Reported measurements

Task: give the experimental result for GaN (α, n-type, with Au).
Answer: Schottky barrier for electrons 1.02 eV

Q: What Schottky barrier for electrons has been measured for ZnO ((000-1) face, chemically cleaned, air-exposed, highest value, with Ag)?
A: 0.99 eV.